{"formula": "CdS (P63mc, wurtzite, 0 K)", "source": "lab-measured", "band gap [eV]": 2.58}
{"formula": "GaAs (nominal value for p+ laser region, 300 K)", "source": "lab-measured", "band gap [eV]": 1.43}
{"formula": "Cu3SmS3 (monoclinic, conductivity)", "source": "lab-measured", "band gap [eV]": 1.81}
{"formula": "GaSb (intrinsic, 300 K)", "source": "lab-measured", "band gap [eV]": 0.68}
{"formula": "Si (crystalline)", "source": "lab-measured", "band gap [eV]": 1.1}
{"formula": "CuGaS2 (I-42d, chalcopyrite, 298 K)", "source": "lab-measured", "band gap [eV]": 2.38}
{"formula": "SnSe (α, orthorhombic)", "source": "lab-measured", "band gap [eV]": 0.86}
{"formula": "MnTe (F-43m, film, zincblende, metastable, MBE-grown)", "source": "lab-measured", "band gap [eV]": 3.2}
{"formula": "Si (thermal gap, extrapolated to 0 K, 0 K)", "source": "lab-measured", "band gap [eV]": 1.21}
{"formula": "SiC (F-43m, 3C)", "source": "lab-measured", "band gap [eV]": 2.38}
{"formula": "GaAs0.8P0.2 (approximate value)", "source": "lab-measured", "band gap [eV]": 1.66}
{"formula": "MgSe (F-43m, zinc blende, 300 K)", "source": "lab-measured", "band gap [eV]": 4.05}
{"formula": "SnO2 (F-doped)", "source": "lab-measured", "band gap [eV]": 3.5}
{"formula": "Bi2Te3 (Sb2Te3 type, indirect, nearly intrinsic crystal, optical transmission, 290 K)", "source": "lab-measured", "band gap [eV]": 0.13}
{"formula": "FeSi2 (Cmce, film, β, from electrical measurements)", "source": "lab-measured", "band gap [eV]": 0.85}
{"formula": "Ge2Sb2Te5 (film, (111) face, metastable cubic, approximate, p-type, at surface, scanning tunnelling spectroscopy, 298 K)", "source": "lab-measured", "band gap [eV]": 0.4}
{"formula": "As4S4 (α-realgar)", "source": "lab-measured", "band gap [eV]": 2.4}
{"formula": "CuGaSnSe4 (tetragonal)", "source": "lab-measured", "band gap [eV]": 1.42}
{"formula": "CdSe (F-43m, zincblende)", "source": "lab-measured", "band gap [eV]": 1.67}
{"formula": "GaAs0.08Sb0.92 (polycrystal, photoconductivity, 300 K)", "source": "lab-measured", "band gap [eV]": 0.62}
{"formula": "InP (direct, Varshni fit extrapolated to 0 K, 0 K)", "source": "lab-measured", "band gap [eV]": 1.42}
{"formula": "SiC (P63mc, 6H, indirect, 300 K)", "source": "lab-measured", "band gap [eV]": 3.03}
{"formula": "GaTe (0 K)", "source": "lab-measured", "band gap [eV]": 1.8}
{"formula": "Te (bulk)", "source": "lab-measured", "band gap [eV]": 0.34}